Laboratory data

According to lab measurements, C12Ba(NH3)2 (graphite intercalation compound, stacking repeat distance) has a unit cell of c = 6.36 Å.
According to lab measurements, Ag2In (γ, γ-brass type) has a unit cell of a = 9.905 Å.